Laboratory data

CeNiSi2 (Cmcm, CeNiSi2 type, X-ray density) by measurement -> density 6.12 g/cm³